Laboratory data

Q: What Young's modulus has been measured for LaB6?
A: 393 GPa.

Task: give the experimental result for GaAs (along [100]).
Answer: Young's modulus 85 GPa

Q: What Young's modulus has been measured for Pt (quasi-isotropic, 298 K)?
A: 176 GPa.

Q: What Young's modulus has been measured for Al2O3 (polycrystal, FP alumina fiber)?
A: 379 GPa.

Q: What Young's modulus has been measured for Cu (298 K)?
A: 110 GPa.

Task: give the experimental result for Al6Si2O13 (ceramic, mullite, 3-10% porosity).
Answer: Young's modulus 145 GPa

Task: give the experimental result for KGd(WO4)2 (monoclinic, along c).
Answer: Young's modulus 92 GPa

Task: give the experimental result for B4C (ceramic, density 2408 kg/m3, 298 K).
Answer: Young's modulus 448 GPa